Table 5. Gap of some solids
Material	$E_g$ (eV)
AgAlSe2	2.55
CePd2Al	0
Mo3Al2C	0
BeAl2O4	9.0
ZrNi2Al	0
BaAl2S4	4.1